## MgAl2O4 (ceramic, 373 K)
Lab-measured results
thermal conductivity: 0.15 W/(cm K)

## W (technically pure, 298 K)
Lab-measured results
thermal conductivity: 1.66 W/(cm K)

## Ca5(PO4)3F (P63/m, apatite, along [10-10])
Lab-measured results
thermal conductivity: 0.019 W/(cm K)

## InP (near-intrinsic, 300 K)
Lab-measured results
thermal conductivity: 0.68 W/(cm K)

## MoSi2 (I4/mmm, tetragonal C11)
Lab-measured results
thermal conductivity: 0.53 W/(cm K)

## In (polycrystal, 373.2 K)
Lab-measured results
thermal conductivity: 0.762 W/(cm K)

## TiN (ceramic, 88% dense, nitrogen-deficient, 483.2 K)
Lab-measured results
thermal conductivity: 0.249 W/(cm K)

## CoSi (along [210], 973 K)
Lab-measured results
thermal conductivity: 0.124 W/(cm K)

## Ge (200 K)
Lab-measured results
thermal conductivity: 0.95 W/(cm K)

## W (70 K)
Lab-measured results
thermal conductivity: 2.76 W/(cm K)

## B6As (R-3m, boron carbide type, rhombohedral, crystal orientation not reported, 300 K)
Lab-measured results
thermal conductivity: 1.2 W/(cm K)

## Eu (provisional value, 298.2 K)
Lab-measured results
thermal conductivity: 0.139 W/(cm K)

## Al (film, 30 nm thick film, 300 K)
Lab-measured results
thermal conductivity: 0.95 W/(cm K)

## Au (Fm-3m, fcc, 298 K)
Lab-measured results
thermal conductivity: 2.9 W/(cm K)

## Fe (purity at least 99.9%, 1600 K)
Lab-measured results
thermal conductivity: 0.327 W/(cm K)

## InAs
Lab-measured results
thermal conductivity: 0.315 W/(cm K)

## MgO (ceramic, 99.5% pure, 98% dense, recommended values, 600 K)
Lab-measured results
thermal conductivity: 0.207 W/(cm K)

## Mg (hexagonal, 298 K)
Lab-measured results
thermal conductivity: 1.59 W/(cm K)

## B12P2 (rhombohedral)
Lab-measured results
thermal conductivity: 0.38 W/(cm K)

## Ag
Lab-measured results
thermal conductivity: 4.173 W/(cm K)

## Y3Al5O12 (along [111], 473 K)
Lab-measured results
thermal conductivity: 0.067 W/(cm K)

## Al2O3 (ceramic, density 3.75 g/cm3, not fully dense)
Lab-measured results
thermal conductivity: 0.17 W/(cm K)

## Cr3C2 (orthorhombic)
Lab-measured results
thermal conductivity: 0.191 W/(cm K)

## TiO2 (1200 K)
Lab-measured results
thermal conductivity: 0.034 W/(cm K)